Laboratory data

ZnO (P63mc, wurtzite, to rocksalt, 298 K) by measurement -> transition pressure 9 GPa
PbS (to unspecified high-pressure polymorph) by measurement -> transition pressure 2.4517 GPa
ZrSiO4 (I41/amd, zircon, to reidite, kinetic boundary on compression, 298 K) by measurement -> transition pressure 19.5 GPa
BaO (P63/mmc, NiAs type, to PH4I structure, 298 K) by measurement -> transition pressure 15 GPa